- Ba0.1Nd0.9CoO3 (powder, pseudocubic perovskite, doubled pseudocubic cell, nominal oxygen content): unit cell (measured) a = 7.613 Å